Reported measurements

## Mg3Si4O10(OH)2 (talc)
Experimental results
bulk modulus: 35.5 GPa

## Ba (isothermal)
Experimental results
bulk modulus: 10.5 GPa

## Pb (fcc)
Experimental results
bulk modulus: 47 GPa

## FeCO3 (siderite, 298 K)
Experimental results
bulk modulus: 120 GPa

## SrO (from single-crystal elastic constants, 300 K)
Experimental results
bulk modulus: 82.4 GPa

## Cr
Experimental results
bulk modulus: 160.2 GPa

## Ba (isothermal)
Experimental results
bulk modulus: 9.4 GPa

## MgO (Fm-3m, rock salt, adiabatic, from single-crystal elastic constants, 298 K)
Experimental results
bulk modulus: 162.6 GPa

## Al
Experimental results
bulk modulus: 73.6 GPa

## LiCl (298 K)
Experimental results
bulk modulus: 27.8 GPa

## Na2CsC60 (P21/c, powder, monoclinic polymer, Murnaghan fit up to 8.25 GPa, 298 K)
Experimental results
bulk modulus: 28 GPa

## Mg1.75SiH0.5O4 (hydrous wadsleyite, K0' fixed at 4, 298 K)
Experimental results
bulk modulus: 153 GPa